composition	Young's modulus (lab-measured) [GPa]
Fe (polycrystal, cold rolled)	204.96
C (graphite, along c)	36.4
Ba8Cu5Si18Ge23 (298 K)	111
SiC (ceramic, α, sintered, secant modulus, not corrected for porosity, 1273 K)	417
TiN (film, cubic, epitaxial (001) film on MgO, derived from measured stiffnesses, along [110])	446
Al2O3 (ceramic)	401
Sr(Zr0.8Gd0.2)O2.9 (ceramic)	160
GaAs	120